In the laboratory, SiO2 (amorphous, fused quartz, low-field, drift, 208 K) shows an electron mobility of 30.2 cm²/(V s).
In the laboratory, GaSb (film, 3.8e+15 carriers per cm³, n-type, LPE layer, Hall, 298 K) shows an electron mobility of 7700 cm²/(V s).
In the laboratory, PbTe (cubic, 300 K) shows an electron mobility of 1600 cm²/(V s).
According to lab measurements, InN (P63mc, film, 1.8e+17 carriers per cm³, wurtzite, 5 um thick MBE film, 298 K) has an electron mobility of 3010 cm²/(V s).
In the laboratory, GaAs (film, 5e+16 carriers per cm³, n-type, Si-doped, MOCVD layer) shows an electron mobility of 5000 cm²/(V s).
According to lab measurements, GaAs (film, 5.3e+14 carriers per cm³, n-type, lightly Si-doped, MOVPE with N2 carrier gas, Hall, 300 K) has an electron mobility of 7530 cm²/(V s).
In the laboratory, CdTe (F-43m, zincblende, unintentionally doped) shows an electron mobility of 1050 cm²/(V s).
In the laboratory, BaTiO3 (KF flux grown, reduced, Hall, 298 K) shows an electron mobility of 0.1 cm²/(V s).